Values from experiment

- C (graphite, for B, in the basal plane, 1970 to 2760 K): activation energy of diffusion (measured) 157 kcal/mol
- LiH (self-diffusion, for H): activation energy of diffusion (measured) 22 kcal/mol
- KCl (for K, 873 to 1003 K): activation energy of diffusion (measured) 49.6 kcal/mol
- Fe (Fm-3m, γ, fully dense, for P, 1223 to 1473 K): activation energy of diffusion (measured) 43.7 kcal/mol
- Ni (for Cu, 1116 to 1323 K): activation energy of diffusion (measured) 61.02 kcal/mol
- Al (polycrystal, for Ag, 673 to 903 K): activation energy of diffusion (measured) 29 kcal/mol
- Ni (for C, 873 to 1173 K): activation energy of diffusion (measured) 33 kcal/mol
- Ni (for Au, 1173 to 1373 K): activation energy of diffusion (measured) 65 kcal/mol
- Ag (for Fe, 1073 to 1205 K): activation energy of diffusion (measured) 49 kcal/mol
- Pd0.5Ag0.5 (foil not annealed, for D): activation energy of diffusion (measured) 7.5 kcal/mol
- Cu (polycrystal, for Lu, 1130 to 1283 K): activation energy of diffusion (measured) 26.15 kcal/mol
- NbNi3 (pseudo-hexagonal, for Ni, 1405 to 1525 K): activation energy of diffusion (measured) 88.7 kcal/mol
- Cu (for Pd, 1080 to 1329 K): activation energy of diffusion (measured) 54.37 kcal/mol
- Cr (polycrystal, for N, 323 to 443 K): activation energy of diffusion (measured) 24.3 kcal/mol
- Mg (P63/mmc, hcp, for Mg, in the basal plane): activation energy of diffusion (measured) 32.5 kcal/mol
- Fe (Im-3m, α (bcc), dilute, alpha and delta ranges, 750-890 and 1400-1451 C, for S, 1023 to 1724 K): activation energy of diffusion (measured) 48.6 kcal/mol